{"formula": "CdTe (total Au, melt doped, Cd pressure 7e-4 atm, for Au, 1073 K)", "source": "measured", "solid solubility [per cm³]": 2.2e+19}
{"formula": "InAs (codoped, Zn/S = 1:1, total Zn + S, for Zn + S, 973 K)", "source": "measured", "solid solubility [per cm³]": 6.1e+20}
{"formula": "SiC (P63mc, 6H, maximum, above 2500 C, for Y)", "source": "measured", "solid solubility [per cm³]": 9.5e+15}
{"formula": "SiC (P63mc, (0001) face, 6H, carbon face, for Ga, 2498 K)", "source": "measured", "solid solubility [per cm³]": 7e+18}